[experimental] Fe2SiO4 (Pnma, at 589 nm, fayalite, natural crystal, about 98 mol% (Fe,Mn)2SiO4, greatest principal value): refractive index = 1.9
[experimental] Cu(UO2)2(PO4)2(H2O)8 (P4/nmm, at 640 nm, metatorbernite, in the basal plane): refractive index = 1.6